compound, source, hardness [GPa]
"CrB2 (ceramic, hot pressed, fully dense)", experimental, 16
"VN (Fm-3m, NaCl type, indentation)", experimental, 13
"TiC (face-centred cubic, 298 K)", experimental, 31
"TiN (film, magnetron sputtered single layer)", experimental, 20